Values from experiment

Mn2TiO4 (β) was studied experimentally, and its Curie temperature equals 78 K.

CoV2O4 (spinel) was studied experimentally, and its Curie temperature equals 145 K.

As measured, Mn3O4 (spinel) is found to have a Curie temperature of 43 K.

As measured, Ni is found to have a Curie temperature of 632 K.